Measurements on NdK2(PO3)5 yield a unit cell of a = 8.43 Å, b = 11.752 Å, c = 13.272 Å.

By experiment, one obtains for Gd2SiWO8 a unit cell of a = 4.92 Å, b = 11.28 Å, c = 5.12 Å.

By experiment, one obtains for NdB4 (tetragonal) a unit cell of a = 7.219 Å, c = 4.102 Å.

Measurements on Ba3.9Sm9.4Ti18O54 (tungsten bronze type, superstructure, superstructure cell, c doubled) yield a unit cell of a = 12.131 Å, b = 22.271 Å, c = 7.639 Å.

By experiment, one obtains for NbN (Fm-3m, rock salt) a unit cell of a = 4.42 Å.

Measurements on Zn(CN)2 (P-43m) yield a unit cell of a = 5.9 Å.

Measurements on AgI (cubic) yield a unit cell of a = 6.486 Å.

Measurements on LiF yield a unit cell of a = 4.027 Å.

Measurements on AgMnO4 (monoclinic) yield a unit cell of a = 5.67 Å, b = 8.27 Å, c = 7.13 Å.

Measurements on TiCl2 (P-3m1, CdI2 type) yield a unit cell of a = 3.561 Å, c = 5.875 Å.

Measurements on H3NBH3 (orthorhombic (low-temperature), 200 K) yield a unit cell of c = 4.986 Å.

By experiment, one obtains for Dy1.2Fe4Si9.8 (298 K) a unit cell of a = 3.952 Å, c = 15.312 Å.

Measurements on SmBO3 (vaterite type, orthorhombic cell, possibly hexagonal) yield a unit cell of a = 3.858 Å, b = 6.682 Å, c = 8.96 Å.

By experiment, one obtains for YbBiPd (F-43m, MgAgAs type) a unit cell of a = 6.59 Å.

By experiment, one obtains for NH4Cl (Pm-3m, CsCl type (B2)) a unit cell of a = 3.874 Å.

By experiment, one obtains for Sr2Y8Si6O26 (apatite) a unit cell of a = 9.38 Å, c = 6.86 Å.

Measurements on TmBa2Cu3O5.95 (tetragonal, annealed in vacuum) yield a unit cell of a = 3.849 Å, c = 11.788 Å.

Measurements on PrOCl (P4/nmm, PbFCl type) yield a unit cell of a = 4.051 Å, c = 6.81 Å.

Measurements on Mn1.85Cu0.15Sb (P4/nmm, Cu2Sb type, ferrimagnetic state at exchange inversion temperature, 239 K) yield a unit cell of c = 6.515 Å.

By experiment, one obtains for CsHgF3 (Pm-3m, cubic perovskite) a unit cell of a = 4.57 Å.

By experiment, one obtains for Er9.33(SiO4)6O2 (P63/m, powder, apatite) a unit cell of a = 9.324 Å, c = 6.686 Å.

By experiment, one obtains for Ga1.2Fe0.8O3 (powder, orthorhombic) a unit cell of c = 5.085 Å.

Measurements on Cs2KCeCl6 (tetragonal elpasolite) yield a unit cell of a = 11.281 Å, c = 11.351 Å.

Measurements on Be3Al2Si6O18 (P6/mcc, beryl (emerald), natural emerald, Cr-bearing) yield a unit cell of a = 9.21 Å, c = 9.17 Å.